Laboratory data

## MgSO4 (298.15 K)
Experimental results
formation enthalpy: -1284.9 kJ/mol

## OsO4 (298 K)
Experimental results
formation enthalpy: -394 kJ/mol

## PbO (Pbcm, massicot, 298.15 K)
Experimental results
formation enthalpy: -217.3 kJ/mol

## KBO2 (298.15 K)
Experimental results
formation enthalpy: -981.6 kJ/mol

## AuBr3 (298 K)
Experimental results
formation enthalpy: -53.26 kJ/mol

## Ca3SiO5 (R-3m, trigonal, 298 K)
Experimental results
formation enthalpy: -2879 kJ/mol

## CaTiO3 (298 K)
Experimental results
formation enthalpy: -1660 kJ/mol

## Fe0.95O (wustite, 298 K)
Experimental results
formation enthalpy: -264 kJ/mol